DyFeO3 (orthorhombic) by measurement -> unit cell a = 5.3 Å, b = 5.6 Å, c = 7.62 Å
Cs2Mo6Se6 (P63/m, Tl2Mo6Se6 type) by measurement -> unit cell a = 9.544 Å, c = 4.5 Å
CsBa2SnS4Cl (α, monoclinic) by measurement -> unit cell a = 9.946 Å
PtSb (P63/mmc, NiAs type, composition may deviate from nominal) by measurement -> unit cell a = 4.13 Å, c = 5.47 Å
MnGeO3 (R-3, ilmenite, high-pressure phase) by measurement -> unit cell c = 14.32 Å
MnAl(PO3OH)2(OH)(H2O)6 (sinkankasite, triclinic) by measurement -> unit cell b = 9.79 Å
LuS (cubic) by measurement -> unit cell a = 5.35 Å
LiN3(H2O) (P63/mcm) by measurement -> unit cell a = 9.259 Å, c = 5.594 Å
RuSr1.5Ca0.5PbCu2O8 (polycrystal, 1212 type, tetragonal, oxygen-deficient (8-delta), annealed at 920 C, >5% SrRuO3 impurity) by measurement -> unit cell a = 3.92 Å, c = 11.81 Å
BN (P63mc, wurtzite, 298 K) by measurement -> unit cell a = 2.555 Å, c = 4.21 Å
K0.54Sn3.54Bi11.46Se21 by measurement -> unit cell a = 31.91 Å, b = 4.146 Å, c = 17.311 Å
As13Cd15Pd72 (P4/mmm, powder, TlAsPd5 type) by measurement -> unit cell a = 3.989 Å, c = 6.971 Å